Experimental results

Mo4O10(OH)2 (MoO3 type, shortest of six distances in distorted octahedron, for Mo-O) by measurement -> bond length 1.7 Å
Sb (R-3m, As type, for Sb-Sb) by measurement -> bond length 2.9 Å
Cl2 (Cmce, orthorhombic, intramolecular distance in the crystal, for Cl-Cl) by measurement -> bond length 2 Å
BaCl2(H2O)2 (water molecule 2, H-bond O...Cl 3.180 A, for O-H) by measurement -> bond length 0.96 Å
Ca3Si2O10H6 (afwillite, Si(2)-O(2), for Si-O) by measurement -> bond length 1.6 Å
Cs2PtH6 (for Pt-H) by measurement -> bond length 1.6 Å
PuOCl (P4/nmm, PbFCl type, single M-Cl bond, for Pu-Cl) by measurement -> bond length 3.1 Å
Se (α-monoclinic (red), average over Se8 ring, for Se-Se) by measurement -> bond length 2.3 Å
TaTe2 (CdX2 type (layered), for Ta-Te) by measurement -> bond length 2.8 Å
Ti4S5 (P63/mmc, powder, shortest, partially occupied Ti site, for Ti-S) by measurement -> bond length 2.4 Å
Fe2SiS4 (mean M-X distance, for Fe-S) by measurement -> bond length 2.5 Å
PdF2 (cubic, distorted fluorite type, for Pd-F) by measurement -> bond length 2.2 Å
MoUC2 (Pnma, MoUC2 type (oP16), shortest U-C distance, for U-C) by measurement -> bond length 2.4 Å
Na2Mg3Al2Si8O22(OH)2 (glaucophane, mean of six, M2 site, for Al-O) by measurement -> bond length 1.9 Å
Tl2O3 (Mn2O3 type, for Tl-O) by measurement -> bond length 2.3 Å
BaCd(PO3)4 (P21/c, polymetaphosphate, mean over 9-coordinate Ba site, for Ba-O) by measurement -> bond length 2.8 Å
CuSO4(H2O)5 (shortest metal-oxygen distance in octahedron, for Cu-O) by measurement -> bond length 1.9 Å
YAlO3 (Pnma, mean over 9 neighbours, for Y-O) by measurement -> bond length 2.5 Å
Cu(NH3)4(CuBr2)2 (I4/mmm, Cu(I) site, for Cu-Br) by measurement -> bond length 2.5 Å
BN (hexagonal, intralayer distance, for B-N, in the basal plane) by measurement -> bond length 1.4 Å
MnP4 (C2/c, monoclinic, eight-layer stacking variant, within Mn-Mn pairs, for Mn-Mn) by measurement -> bond length 2.9 Å
BiPS4 (Ibca, shortest, for P-S) by measurement -> bond length 2 Å
Xe (Fm-3m, fcc (A1), for Xe-Xe, 88 K) by measurement -> bond length 4.4 Å
Zn3P2 (P42/nmc, for Zn-P) by measurement -> bond length 2.4 Å
I2Cl6 (shortest distance, for I-Cl) by measurement -> bond length 2.4 Å
PdPS (Pbcn, PdPS type, longer of two Pd-P bonds, for Pd-P) by measurement -> bond length 2.3 Å
ZnIn2S4 (hexagonal, for Zn-S) by measurement -> bond length 2.4 Å
H2O (P63/mmc, ice Ih, for O-O) by measurement -> bond length 2.8 Å
Co2Si2O6 (Pbca, orthopyroxene, mean of 4, SiA site, for Si-O) by measurement -> bond length 1.6 Å
BaBe2(BO3)2 (average over the Ba coordination shell, for Ba-O) by measurement -> bond length 2.9 Å
Zn3(BO3)2 (C2/c, monoclinic, Zn(2)-O(2), for Zn-O) by measurement -> bond length 2 Å
CrF2 (shortest Cr-X in Jahn-Teller elongated octahedron, for Cr-F) by measurement -> bond length 2 Å